{"formula": "Cu (for Sn, 1010 to 1320 K)", "source": "measured", "activation energy of diffusion [kcal/mol]": 44.95}
{"formula": "Si (self-diffusion, for Si)", "source": "measured", "activation energy of diffusion [kcal/mol]": 118}
{"formula": "Ag (for Ne, 1073 to 1213 K)", "source": "measured", "activation energy of diffusion [kcal/mol]": 59.5}
{"formula": "Ag (for H, 611 to 873 K)", "source": "measured", "activation energy of diffusion [kcal/mol]": 7.5}
{"formula": "Ti (polycrystal, β, Fe-59 tracer, for Fe, 1173 to 1523 K)", "source": "measured", "activation energy of diffusion [kcal/mol]": 32.9}
{"formula": "Sn (for In, along [100], 454 to 494 K)", "source": "measured", "activation energy of diffusion [kcal/mol]": 25.8}
{"formula": "Ni0.524Ga0.476 (polycrystal, for Ni, 1083 to 1384 K)", "source": "measured", "activation energy of diffusion [kcal/mol]": 53.05}
{"formula": "Ti (Im-3m, β, for Co, 1673 to 1923 K)", "source": "measured", "activation energy of diffusion [kcal/mol]": 37.1}
{"formula": "Ag (for Pd, 1009 to 1212 K)", "source": "measured", "activation energy of diffusion [kcal/mol]": 56.75}
{"formula": "Al (for Al)", "source": "measured", "activation energy of diffusion [kcal/mol]": 32}
{"formula": "P (for P, 295 to 316 K)", "source": "measured", "activation energy of diffusion [kcal/mol]": 27.4}
{"formula": "Ag (Fm-3m, fcc, for Ag, 913 to 1228 K)", "source": "measured", "activation energy of diffusion [kcal/mol]": 45.2}
{"formula": "Al (polycrystal, for In, 673 to 873 K)", "source": "measured", "activation energy of diffusion [kcal/mol]": 27.6}
{"formula": "Ca5(PO4)3F (apatite, fit to two combined datasets, for Pb, 873 to 1523 K)", "source": "measured", "activation energy of diffusion [kcal/mol]": 54.6}
{"formula": "Cu (for Ni, 1128 to 1328 K)", "source": "measured", "activation energy of diffusion [kcal/mol]": 55.6}
{"formula": "Tl (polycrystal, α, for Ag, in the basal plane, 353 to 523 K)", "source": "measured", "activation energy of diffusion [kcal/mol]": 11.8}